formula	magnetic order (experimental)
CoO (tetragonally distorted cubic)	antiferromagnetic